Reported measurements

formula	Néel temperature (measured) [K]
YMnO3	80